formula	unit cell (lab-measured)
BI3 (P63, hexagonal, PI3 type)	a = 7 Å, c = 7.46 Å
KO2 (tetragonal)	a = 5.71 Å, c = 6.76 Å
RbF	a = 5.63 Å
MoAlP (hexagonal)	c = 6.64 Å